By experiment, one obtains for PbClF a density of 7 g/cm³.
By experiment, one obtains for Li2ZrO3 (Cc, directly measured, not X-ray density) a density of 4.1 g/cm³.
By experiment, one obtains for Ba(UO2)2(PO4)2(H2O)8 (uranocircite) a density of 3.5 g/cm³.
Measurements on Tl (P63/mmc, hcp, 298 K) yield a density of 12 g/cm³.
Measurements on SrHAsO4(H2O) (288 K) yield a density of 3.6 g/cm³.
By experiment, one obtains for KHg(SCN)3 (monoclinic) a density of 3 g/cm³.
Measurements on Na2Sr3Zr(CO3)6(H2O)3 (P1, weloganite, calculated from X-ray cell) yield a density of 3.2 g/cm³.
Measurements on GaSb (solid at its melting point) yield a density of 5.6 g/cm³.
By experiment, one obtains for NOF (solid, solid, below melting point) a density of 1.7 g/cm³.
Measurements on As (hexagonal) yield a density of 5.8 g/cm³.
Measurements on Be3SiO4(OH)2(H2O) (beryllite) yield a density of 2.2 g/cm³.
By experiment, one obtains for FePS (P21/c, arsenopyrite type, 298 K) a density of 4.8 g/cm³.
By experiment, one obtains for Fe3Al2Si3O12 (Ia-3d, almandine (garnet), printed as specific gravity) a density of 4.3 g/cm³.
By experiment, one obtains for PuZn2 (Fd-3m, Cu2Mg type, from X-ray cell) a density of 11 g/cm³.
By experiment, one obtains for SiC (whisker) a density of 3.2 g/cm³.
Measurements on C (diamond, printed as relative density) yield a density of 3.5 g/cm³.
Measurements on Al2O3 (melt-drawn single-crystal fibre) yield a density of 4 g/cm³.
Measurements on Th(AsO3)4 (α, orthorhombic, calculated from measured lattice constants) yield a density of 4.4 g/cm³.
By experiment, one obtains for Mn2(OH)3Cl (Pnma, β (atacamite type), experimental, not X-ray) a density of 3 g/cm³.
Measurements on Mn3O4 (tetragonal, 298 K) yield a density of 4.8 g/cm³.
Measurements on AlN (ceramic, AlN > 97%) yield a density of 3.3 g/cm³.
Measurements on CaAl2Si2O8 (anorthite) yield a density of 2.8 g/cm³.
By experiment, one obtains for MgF2 (P42/mnm, sellaite) a density of 3.2 g/cm³.
By experiment, one obtains for ZrBe13 a density of 2.7 g/cm³.